## Al2O3 (ceramic, 99.5% pure, density 3.90 g/cm3, 298 to 473 K)
Experimental results
linear thermal expansion coefficient: 6 10⁻⁶/K